Values from experiment

(NPF2)4 (at 589 nm, greatest principal value) by measurement -> refractive index 1.46